Reported measurements

[lab-measured] Co(SnF3)2(H2O)6 (shortest bond at three-coordinate Sn(II), for Sn-F): bond length = 2.03 Å
[lab-measured] SiO2 (α-quartz, longer of two Si-O distances, for Si-O): bond length = 1.617 Å
[lab-measured] KNO3 (II, shortest K-O, uncorrected for thermal motion, for K-O, 298 K): bond length = 2.828 Å
[lab-measured] Ba1.14Mo8O16 (triclinic, Mo(2)-O(1'), regular clusters, for Mo-O): bond length = 2.053 Å
[lab-measured] NaY(SO4)2 (mean over 8 neighbours, for Na-O): bond length = 2.577 Å
[lab-measured] HgK (aP8, for Hg-Hg): bond length = 3.02 Å
[lab-measured] Ti (P63/mmc, hcp, for Ti-Ti, 298 K): bond length = 2.95 Å
[lab-measured] CdSe (for Cd-Se): bond length = 2.63 Å
[lab-measured] SnCl3(PO2Cl2)(POCl3) (in PO2Cl2 group, one of two inequivalent bonds, for P-Cl): bond length = 1.954 Å
[lab-measured] Sm (to 6 neighbours in adjacent layers, for Sm-Sm, 298 K): bond length = 3.587 Å
[lab-measured] Se (amorphous, average nearest-neighbour distance in glass, for Se-Se): bond length = 2.32 Å
[lab-measured] Mn2N0.86 (P6322, hexagonal, for Mn-N): bond length = 1.99 Å
[lab-measured] Ca3Al2Si3O12 (Ia-3d, garnet, mean over the polyhedron, for Al-O): bond length = 1.93 Å
[lab-measured] XeF5AsF6 (axial F of XeF5+, for Xe-F): bond length = 1.78 Å
[lab-measured] Cs2Ru2(SO4)4(H2O)2 (metal-metal bond within Ru2 dimer, for Ru-Ru): bond length = 2.343 Å
[lab-measured] CaB2O4 (Pccn, calciborite, shortest, three-coordinated B, for B-O): bond length = 1.38 Å